Researchers measured Ti2Pd3 (Au2V type) and found that its unit cell is a = 4.61 Å, b = 14.33 Å, c = 4.64 Å.
Researchers measured Ti0.94V0.06 (ω, metastable, formed by high-pressure soaking; overall alloy composition) and found that its unit cell is a = 4.6 Å, c = 2.82 Å.